Reported measurements

According to lab measurements, ZrSiO4 (I41/amd, zircon, Hill average from single-crystal elastic constants, 298 K) has a transverse speed of sound of 4.8 km/s.